Measured properties

| composition | melting point [K], lab-measured |
|---|---|
| CuTlSe2 | 678 |
| W (bcc) | 3680 |
| AgInTe2 | 960 |
| V3B4 | 2913 |
| TiO2 | 2090 |
| W | 3685 |
| W | 3660 |
| PH3 | 139.4 |
| NiCl2 (trigonal) | 1282 |
| Ta2C (β, L'3, approximate) | 3573 |
| CdIn2S4 | 1378 |
| CO (solid, freezing temperature at 1 atm) | 68.09 |
| GaTe | 1107 |
| SnBr4 (rhombic) | 303 |
| In2Te3 (F-43m, sphalerite, high-temperature form) | 940 |
| SrB4O7 | 1270 |
| Ba | 985 |
| Rh | 2230 |
| W (Im-3m, bcc) | 3680 |
| B4C | 2700 |
| PbB4O7 | 1048 |
| Nb2C (hexagonal) | 3360 |
| ZnCl2 | 598.15 |
| Tb (Im-3m, β, bcc) | 1630 |
| In2I4 | 485.15 |
| Ti2O3 (β) | 2112 |
| Ir | 2722 |
| NbC0.79 | 3873 |
| ZrO2 (Fm-3m, cubic fluorite-type, approximate) | 2988 |
| YRu2 (P63/mmc, C14 Laves) | 2223 |
| Ga | 301.7 |
| As2O3 (octahedral) | 551 |